{"formula": "MnCO3 (R-3c, at 589 nm, rhodochrosite, least principal value)", "source": "lab-measured", "refractive index": 1.597}
{"formula": "Tl2Cu(SeO4)2(H2O)6 (at 589 nm, monoclinic, least principal value)", "source": "lab-measured", "refractive index": 1.6396}
{"formula": "Cs2Ce(NO3)6 (at 589 nm, middle principal value)", "source": "lab-measured", "refractive index": 1.663}
{"formula": "MgF2 (film, at 633 nm, evaporated at 280 °C substrate temperature, measured in air)", "source": "lab-measured", "refractive index": 1.385}
{"formula": "NH4I (Fm-3m, at 486 nm, rock-salt)", "source": "lab-measured", "refractive index": 1.7269}
{"formula": "NdCO3OH (at 589 nm, greatest principal value)", "source": "lab-measured", "refractive index": 1.78}
{"formula": "InP (at 317.9 nm, 740 K)", "source": "lab-measured", "refractive index": 3.2528}
{"formula": "K2PtCl6 (at 589 nm)", "source": "lab-measured", "refractive index": 1.827}
{"formula": "Ag3AsS3 (at 632.8 nm, proustite, in the basal plane, 293 K)", "source": "lab-measured", "refractive index": 3.019}
{"formula": "SiO2 (P41212, at 589 nm, low (α) cristobalite, mean index)", "source": "lab-measured", "refractive index": 1.48}
{"formula": "SiO2 (at 589 nm, β-quartz (low-temperature, trigonal), along c)", "source": "lab-measured", "refractive index": 1.553}
{"formula": "Na2Ru(NO2)5(H2O)2 (at 589 nm, greatest principal value)", "source": "lab-measured", "refractive index": 1.7163}
{"formula": "CaMg2Si4O10(OH)2 (at 589 nm, calciotalc, greatest principal value)", "source": "lab-measured", "refractive index": 1.583}
{"formula": "(NH4)3H(SO4)2 (at 589 nm, letovicite, greatest principal value)", "source": "lab-measured", "refractive index": 1.526}
{"formula": "Li2SiO3 (amorphous, at 589 nm, glass)", "source": "lab-measured", "refractive index": 1.559}
{"formula": "Ni (at 13.5 nm, from tabulated atomic scattering factors)", "source": "lab-measured", "refractive index": 0.94822}